Ho2O3 (293 K) by measurement -> linear thermal expansion coefficient 7.1 10⁻⁶/K
Nd0.75Sr0.25MnO3 (ceramic, 1173 K) by measurement -> linear thermal expansion coefficient 11 10⁻⁶/K
Cu0.706Zn0.294 (Fm-3m, α (fcc), 273 to 573 K) by measurement -> linear thermal expansion coefficient 20 10⁻⁶/K
AgInSe2 (I-42d, powder, chalcopyrite, along a, 301 K) by measurement -> linear thermal expansion coefficient -3.1 10⁻⁶/K
Al2O3 (ceramic, 99+% alumina, sintered, 298 to 672 K) by measurement -> linear thermal expansion coefficient 7.2 10⁻⁶/K
TiB2 (ceramic, commercial ceramic) by measurement -> linear thermal expansion coefficient 8.1 10⁻⁶/K
Sb (mean from 0 °C, along c, 273.15 to 323.15 K) by measurement -> linear thermal expansion coefficient 16 10⁻⁶/K
NaF (Fm-3m, NaCl type, mean coefficient on heating, labelled alpha-1000) by measurement -> linear thermal expansion coefficient 45 10⁻⁶/K